Measured properties

compound & method & linear thermal expansion coefficient [10⁻⁶/K] \\
\hline
Er0.7Sr0.3NiO3 (ceramic, oxygen-deficient (3-delta), across orthorhombic to rhombohedral transition, 655 to 780 K) & experiment & -39 \\
Sm (α, along c, 298 K) & experiment & 19 \\
TlBr0.42I0.58 (Pm-3m, CsCl type) & experiment & 60 \\
SiC (ceramic, representative value for sintered bodies) & experiment & 4.1 \\
LiAlSi5O12 (polycrystal, 293 to 1273 K) & experiment & 0.4 \\
Be (P63/mmc, hcp, transverse direction, 373 K) & experiment & 15 \\
WSi2 (along c) & experiment & 11.3 \\
Al(OH)3 (direction of minimum expansion, along +50 deg to [001]) & experiment & -6 \\
B2O3 (amorphous, glass, below Tg, 300 to 500 K) & experiment & 15 \\
Al2O3 (R-3c, α, 1000 K) & experiment & 9.09 \\
LiB3O5 (smoothed by quadratic fit in temperature, along a, 973 K) & experiment & 28.5 \\
Al2O3 (ceramic, 99.5% alumina, 298 to 1273 K) & experiment & 7.8 \\